composition & method & bond length [Å] \\
\hline
Ca6Si6O17(OH)2 (xonotlite, Ma2bc polytype, average over silicate tetrahedra, refined structure, for Si-O) & experiment & 1.62 \\
EuNi2P2 (I4/mmm, ThCr2Si2 type, for Eu-P) & experiment & 3.03 \\
LaOI (P4/nmm, PbFCl type, to four I, for La-I) & experiment & 3.48 \\
Tl2Ba2CuO6.044 (Tl-2201, tetragonal, sample with Tc 58 K, for Cu-O) & experiment & 1.9314 \\
Al4K12As8 (P-1, in dimeric anions, shorter bond, for Al-As) & experiment & 2.33 \\
Pr (to 6 neighbours in same close-packed layer, for Pr-Pr, 298 K) & experiment & 3.672 \\
IrV (α, for V-V) & experiment & 2.55 \\
CsNiF3 (mean, 12-coordinated Cs site I, for Cs-F) & experiment & 3.22 \\
Ca2P2O7(H2O)2 (P-1, mean over second distinct CaO7 group, for Ca-O) & experiment & 2.46 \\
Tl2Ba2CaCu2O8 (2212, to O1 site, for Ba-O, 130 K) & experiment & 2.788 \\
Al(BH4)3(NH3) (monoclinic, second independent molecule, for Al-N) & experiment & 1.941 \\
MnF2 (P42/mnm, rutile, four equal bonds of MX6 octahedron, for Mn-F) & experiment & 2.131 \\